formula, source, unit cell
"Bi2Sr2CaCu2O8 (ceramic, 2212, tetragonal subcell, oxygen content not determined)", measured, "a = 3.808 Å, c = 30.83 Å"
AgSbTe2 (LiFeO2 type (NaCl superstructure or random)), measured, a = 6.078 Å
"PrB6 (Pm-3m, CaB6 type)", measured, a = 4.129 Å
"Pb3NiNb2O9 (perovskite, 298 K)", measured, a = 4.03 Å
GaAs (undoped end of group IV doping series), measured, a = 5.656 Å
PrCr2B6 (298 K), measured, "a = 6.611 Å, b = 8.325 Å, c = 3.136 Å"
CuBrTe (tetragonal), measured, "a = 16.4 Å, c = 4.72 Å"
Rb2KC60 (fcc), measured, a = 14.323 Å
CaGeO3 (triclinic), measured, "b = 7.58 Å, c = 7.34 Å"
"Bi0.5K0.5TiO3 (tetragonal, 298 K)", measured, "a = 3.913 Å, c = 3.993 Å"
KNO3 (oP20), measured, a = 5.41 Å
"CaMn(SiO3)2 (bustamite, A-centred triclinic cell, 298 K)", measured, "a = 7.736 Å, b = 7.157 Å, c = 13.824 Å"